{"formula": "BaFe2(As0.7P0.3)2", "source": "experimental", "superconducting temperature [K]": 31}
{"formula": "Ba2Ca4Cu5O12 (0245, highest reported, nominal oxygen content)", "source": "experimental", "superconducting temperature [K]": 90}